Measured properties

Be (1s, relative to Fermi level, for Be) was studied experimentally, and its core-level binding energy equals 111.5 eV.

Dy (3d3/2, for Dy) was studied experimentally, and its core-level binding energy equals 1333 eV.

As measured, Li2MoO3 (R-3m, powder, α-NaFeO2 type, 3d5/2, Mo4+ component, for Mo) is found to have a core-level binding energy of 230.1 eV.

I (4s1/2, for I) was studied experimentally, and its core-level binding energy equals 186 eV.

As measured, Zr0.65Ti0.35O2 (film, 2p1/2, for Ti) is found to have a core-level binding energy of 462.9 eV.

As measured, TiC (1s, for C) is found to have a core-level binding energy of 281.5 eV.

As measured, Te (4p, unsplit, for Te) is found to have a core-level binding energy of 110 eV.

Ba7Nb3.8Cr0.2MoO20.1 (hexagonal perovskite-related, 3d3/2, for Mo) was studied experimentally, and its core-level binding energy equals 235.6 eV.

As measured, W (O2, for W) is found to have a core-level binding energy of 47 eV.

As measured, Li3NiMnCoO6 (layered, 2p3/2, Co3+, for Co) is found to have a core-level binding energy of 779.5 eV.

As measured, LiNbO3 (Mo 3d5/2, Mo4+ dopant; 0.5 mol% Mo, 7.2 mol% Zn codoped, for Mo) is found to have a core-level binding energy of 229.3 eV.

YBa2Cu3O7 (ceramic, 5s, oxygen content not exactly stated, for Ba) was studied experimentally, and its core-level binding energy equals 30 eV.

As measured, Ti3SiC2 (1s, for C) is found to have a core-level binding energy of 282.1 eV.

As measured, Al(OH)3 (P21/c, gibbsite, Al 2s, for Al) is found to have a core-level binding energy of 118 eV.

As measured, Cs7O (1s, for O) is found to have a core-level binding energy of 531 eV.

Zn0.45Cr0.05Te0.5 (F-43m, film, zincblende, 3d5/2, film with minor Cr-related phases, for Te, 298 K) was studied experimentally, and its core-level binding energy equals 572.9 eV.